formula, source, density [g/cm³]
"BaGa2GeS6 (trigonal, calculated from lattice parameters)", experimental, 3.902
InSb (cubic), experimental, 5.78
"PbSO4 (anglesite, specific gravity of mineral)", experimental, 6.3
"SiC (whiskers, >98% SiC)", experimental, 3.19
"RhBi (powder, annealed at 250 C, 293 K)", experimental, 12.5
CsBH4, experimental, 2.4
"Ca11(SiO4)4O2S (jasmundite, tetragonal)", experimental, 3.03
"Pb(OH)Cl (paralaurionite, specific gravity, 288 K)", experimental, 6.05
Rh (specific gravity relative to water), experimental, 12.44
K2Cr2O7 (triclinic), experimental, 2.67
"Sc2(SO4)3 (R-3, powder, rhombohedral)", experimental, 2.565
Cd (solid at the melting point), experimental, 8.4